Reported measurements

KCuF3 (perovskite, for Cu) by measurement -> effective paramagnetic moment 2 μB
Gd (for Gd) by measurement -> effective paramagnetic moment 7.93 μB
EuB6 (Pm-3m, CaB6 type, for Eu) by measurement -> effective paramagnetic moment 8.1 μB
Tb0.4Y0.6Ni2B2C (for Tb, in the basal plane) by measurement -> effective paramagnetic moment 10.18 μB
ZrMn2Zn20 (Fd-3m, fit over 100-300 K, for Mn) by measurement -> effective paramagnetic moment 0.68 μB
ErPdSn (Pnma, TiNiSi type, for Er) by measurement -> effective paramagnetic moment 9.51 μB
NpC (Fm-3m, for Np) by measurement -> effective paramagnetic moment 3.37 μB
Pr (Curie-Weiss fit above 100 K, for Pr) by measurement -> effective paramagnetic moment 3.56 μB